| compound | cohesive energy [kcal/mol], lab-measured |
|---|---|
| Ba (heat of sublimation to atoms at 25 C, 298 K) | 41.7 |
| Mo (heat of vaporization to atoms) | 155.5 |
| V (standard enthalpy of sublimation at 298 K, 298.15 K) | 122.8 |
| LiF (298 K) | 216.4 |
| Pb (enthalpy of atomisation at 298 K, 298 K) | 46.34 |
| Ag (heat of sublimation, 298 K) | 69 |
| Li (heat of atomisation) | 38 |
| Zn (heat of atomization, 300 K) | 31.2 |
| Ge (Fd-3m, diamond, enthalpy of atomisation at 298 K, 298 K) | 90 |
| Fe (Im-3m, bcc, sublimation enthalpy at 298 K, 298 K) | 96.68 |
| Nd (sublimation enthalpy at 25 C, 298 K) | 77.3 |
| U (sublimation enthalpy at 298 K, 298 K) | 127 |
| NaI | 120 |
| Hf (enthalpy of atomisation at 298 K, 298.15 K) | 148 |
| TiO2 (P42/mnm, rutile) | 458 |
| V (enthalpy of atomisation at 298 K, 298.15 K) | 123.2 |
| Na (heat of sublimation at 0 K, 0 K) | 26 |
| Dy (heat of sublimation at 298 K, 298 K) | 71.2 |
| NaF (Fm-3m, rock-salt) | 181.8 |
| Cd (heat of sublimation, 0 K) | 26.8 |
| Sb (atomisation enthalpy at 300 K, 300 K) | 63 |
| K | 21.54 |
| Pb (heat of sublimation to atoms at 25 C, 298 K) | 46.8 |
| Ni (heat of atomisation at 298 K, 298 K) | 102.8 |